Measured properties

Experiments find that Al2O3 (ceramic, transparent, porosity below 0.03%, grain size about 500 nm) has a Vickers hardness of 20 GPa.

Experiment gives Si3N4 (ceramic, ceramic grade optimized for hardness) a Vickers hardness of 19 GPa.

Experiment gives Y3Al5O12 (ceramic) a Vickers hardness of 12 GPa.

Experiment gives BN (F-43m, (001) face, cubic, 1.96 N load, corrected for indenter elastic deformation, along <110>) a Vickers hardness of 43 GPa.

Experiment gives CrB2 (P6/mmm, C32) a Vickers hardness of 18 GPa.

Experiments find that Ag0.43Pb18Sb1.2Te20 (polycrystal, hot pressed) has a Vickers hardness of 0.92 GPa.

Experiments find that Si3N4 (ceramic, β, micro-hardness) has a Vickers hardness of 25 GPa.

Experiments find that Si3N4 (ceramic, hot-pressed with 1% MgO, 10 kg load, H = P/2d^2, 298 K) has a Vickers hardness of 15 GPa.

Experiment gives Ti4AlN3 (polycrystal) a Vickers hardness of 2.7 GPa.

Experiments find that Al2TiO5 (ceramic) has a Vickers hardness of 5 GPa.

Experiments find that SiC (ceramic, 6H, 1 kgf load, sintered with 0.6 wt% B and 2 wt% C, 1.9% porosity, 96% 6H) has a Vickers hardness of 24 GPa.

Experiments find that Zr0.949Y0.051O1.974 (ceramic, tetragonal, 4.7 wt% yttria, 99% dense, 1 kg load, 15 s, 1273 K) has a Vickers hardness of 3 GPa.

Experiment gives Si3N4 (ceramic, 99% dense, grain size 500-1000 nm) a Vickers hardness of 32 GPa.

Experiment gives Cr2AlC (polycrystal, dense hot-pressed sample, 298 K) a Vickers hardness of 4.9 GPa.

Experiments find that Y2SiO5 (C2/c, ceramic, X2) has a Vickers hardness of 5.3 GPa.

Experiments find that BaF2 (298 K) has a Vickers hardness of 0.7 GPa.

Experiment gives ZnS (F-43m, zincblende) a Vickers hardness of 1.7 GPa.

Experiments find that B4C (ceramic, hot pressed, 1 kg load) has a Vickers hardness of 26 GPa.

Experiment gives SiC (ceramic, mainly 6H, hot pressed at 2100 C with 0.5 wt% B4C and 2 wt% C, density 3.19 g/cm3, 298 K) a Vickers hardness of 26 GPa.

Experiment gives LaB6 a Vickers hardness of 28 GPa.

Experiments find that KBr (Fm-3m, NaCl structure) has a Vickers hardness of 0.13 GPa.

Experiments find that SiC (ceramic, α, pressureless sintered, 298 K) has a Vickers hardness of 28 GPa.